NbC (Fm-3m, NaCl type, elastic) | lab-measured | Debye temperature 740 K
W (fitted where Cv is about half the Dulong-Petit value, calorimetric) | lab-measured | Debye temperature 310 K
Mg (fitted to room-temperature data, calorimetric, 298 K) | lab-measured | Debye temperature 318 K
GaSb (F-43m, sphalerite, at 80 K) | lab-measured | Debye temperature 270 K
Ni (fcc, low-temperature limit, derived from elastic moduli, elastic) | lab-measured | Debye temperature 476 K
Br2 (solid, calorimetric, 0 to 20 K) | lab-measured | Debye temperature 111 K
Re (hcp, calorimetric, 298 K) | lab-measured | Debye temperature 275 K
Hf (from low-temperature heat capacity, calorimetric) | lab-measured | Debye temperature 252 K
La (hexagonal, approximate) | lab-measured | Debye temperature 140 K
Sm (rhombohedral, mean value) | lab-measured | Debye temperature 166 K
Au (low-temperature limit, calorimetric) | lab-measured | Debye temperature 162 K
LaMnO3 (from low-temperature T^3 term, calorimetric) | lab-measured | Debye temperature 516 K